Experimental results

compound & method & Grüneisen parameter \\
\hline
CO2 (Pa-3, 200 K) & experiment & 2.3 \\
ZnO (P63mc, wurtzite, thermodynamic, from expansion, bulk modulus and heat capacity, 298 K) & experiment & 0.801 \\
Mg2SiO4 (forsterite (olivine)) & experiment & 1.29 \\
KCl & experiment & 1.34 \\
Ni (Fm-3m, fcc, from thermal expansion, bulk modulus and heat capacity) & experiment & 1.8 \\
Yb (fcc) & experiment & 1.02 \\
CaF2 (Fm-3m, fluorite, low-temperature limit) & experiment & 1.1 \\
CaWO4 (tetragonal, Hill average of single-crystal elastic constants, 295 K) & experiment & 1.13 \\
Cs (Im-3m, bcc) & experiment & 1.29 \\
Nb (at normal volume (V/V0 = 1)) & experiment & 1.68 \\
MgO (293 K) & experiment & 1.5 \\
Pt (from cV/beta extrapolated to 0 K) & experiment & 2.68 \\
KI (Fm-3m, rock salt, 295 K) & experiment & 1.439 \\
NiF2 (P42/mnm, rutile, thermodynamic, from Hill average bulk modulus, 300 K) & experiment & 0.883 \\
Th & experiment & 1.12 \\
CuCl (F-43m, zincblende, low-temperature limit, approximate) & experiment & -2 \\
Ni & experiment & 1.91 \\
Fe (373 K) & experiment & 1.7 \\
Ag & experiment & 2.2 \\
Er (close-packed) & experiment & 1 \\
Mg2SiO4 (Pnma, olivine (α), mean over 350-700 K, from measured thermal expansion, bulk modulus and heat capacity, 350 to 700 K) & experiment & 1.2 \\
W (heat capacity taken from Debye model, 298 K) & experiment & 1.71 \\
SiO2 (α-quartz, low-temperature limit, T approaching 0 K, in the basal plane) & experiment & 0.8 \\
W & experiment & 1.75 \\
CsBr (Pm-3m, CsCl type, 286 K) & experiment & 2.008 \\
Y2O3 (bcc, high-temperature value) & experiment & 1.09 \\
RbCl (Fm-3m, rock salt, 298 K) & experiment & 1.439 \\
K (derived from expansion, compressibility and heat capacity) & experiment & 1.34 \\
MgO (Fm-3m, rock salt) & experiment & 1.5 \\
Lu2O3 (Ia-3, polycrystal, Mn2O3 type, 96% dense, 293 K) & experiment & 1.062 \\
PbS (polycrystal, approximate value, 340 K) & experiment & 1.9 \\
CaF2 (Fm-3m, fluorite, 295.5 K) & experiment & 1.839 \\